Eu2O3 (293 to 1273 K) by measurement -> linear thermal expansion coefficient 10.3 10⁻⁶/K
Be (along fiber axis, 298 K) by measurement -> linear thermal expansion coefficient 11.5 10⁻⁶/K
Y2O3 (Ia-3, C-type rare earth, approximate common value for several sesquioxides, 298 to 933 K) by measurement -> linear thermal expansion coefficient 8.1 10⁻⁶/K
SiC (CVD) by measurement -> linear thermal expansion coefficient 2.4 10⁻⁶/K
Cu2SnS3 (polycrystal, high-temperature cubic) by measurement -> linear thermal expansion coefficient 7.8 10⁻⁶/K
LaCr0.9Mg0.1O3 (513 to 1273 K) by measurement -> linear thermal expansion coefficient 9.5 10⁻⁶/K
SiC (ceramic, sintered with B additive, 293 to 1273 K) by measurement -> linear thermal expansion coefficient 4.9 10⁻⁶/K
Mn1.33Co1.17Cu0.5O4 (spinel) by measurement -> linear thermal expansion coefficient 14.5 10⁻⁶/K
Ba (Im-3m, bcc, 273 to 373 K) by measurement -> linear thermal expansion coefficient 19.5 10⁻⁶/K
Sn (293 to 373 K) by measurement -> linear thermal expansion coefficient 23.8 10⁻⁶/K
Ni (fcc, 273 to 373 K) by measurement -> linear thermal expansion coefficient 12.8 10⁻⁶/K
SiO2 (high cristobalite, 483 to 873 K) by measurement -> linear thermal expansion coefficient 5 10⁻⁶/K